Experiments find that TiB2 (probably sintered sample, 298 K) has a resistivity of 9 μΩ cm.

Experiments find that Ga (along principal axis I of the resistivity tensor, along principal axis I, 273 K) has a resistivity of 50.5 μΩ cm.

Experiments find that Ag (commercially pure, 298 K) has a resistivity of 1.59 μΩ cm.

Experiment gives Cu (1073 K) a resistivity of 7.66 μΩ cm.

Experiments find that Ag0.942Pt0.058 (polycrystal, annealed) has a resistivity of 5.8 μΩ cm.

Experiments find that NbC0.759 (ceramic, pressed and sintered powder, 298 K) has a resistivity of 150 μΩ cm.

Experiment gives Fe (293 K) a resistivity of 11 μΩ cm.

Experiment gives Ni (fcc, 99.9% purity, guide value) a resistivity of 7 μΩ cm.

Experiments find that Cu (conductivity, electrical conductor grade, 293 K) has a resistivity of 1.79 μΩ cm.

Experiment gives Cr (bcc, 300 K) a resistivity of 13 μΩ cm.

Experiment gives Mo2C a resistivity of 96 μΩ cm.

Experiments find that Mo (residual resistivity subtracted, 200 K) has a resistivity of 3.2 μΩ cm.

Experiments find that Cr2B (298 K) has a resistivity of 107 μΩ cm.

Experiments find that Cu0.970Pd0.030 (polycrystal, 293 K) has a resistivity of 4.35 μΩ cm.

Experiment gives Gd (residual resistivity subtracted, 295 K) a resistivity of 134.1 μΩ cm.

Experiments find that UN0.96C0.04 (298 K) has a resistivity of 158 μΩ cm.

Experiment gives Au0.99Al0.01 (1 at.% impurity dissolved in Au) a resistivity of 4 μΩ cm.

Experiments find that Cu0.9025Zn0.0975 (350 K) has a resistivity of 4.25 μΩ cm.

Experiments find that Li (ideal, residual resistivity subtracted, 150 K) has a resistivity of 3.708 μΩ cm.

Experiments find that Ag (conductivity, commercial purity, 298 K) has a resistivity of 1.59 μΩ cm.

Experiments find that Ir (printed as electrical conductivity) has a resistivity of 5.299 μΩ cm.

Experiments find that Ag0.990Pd0.010 (99 wt% Ag, 350 K) has a resistivity of 2.35 μΩ cm.

Experiments find that Cr (293 K) has a resistivity of 14 μΩ cm.

Experiments find that Ag5Zn8 (298 K) has a resistivity of 21.5 μΩ cm.

Experiment gives Bi (conductivity, pure, 292 K) a resistivity of 113 μΩ cm.

Experiments find that Cd (hexagonal, in the basal plane, 273 K) has a resistivity of 6.54 μΩ cm.

Experiment gives Re (not corrected for thermal expansion, 800 K) a resistivity of 50.6 μΩ cm.

Experiment gives TaSe3 (298 K) a resistivity of 600 μΩ cm.

Experiment gives TaC (fcc) a resistivity of 25 μΩ cm.

Experiments find that Al (99.998% pure, 300 K) has a resistivity of 2.55 μΩ cm.

Experiments find that Re (P63/mmc, hcp, conductivity) has a resistivity of 19.6 μΩ cm.

Experiments find that ZnAg (298 K) has a resistivity of 6.2 μΩ cm.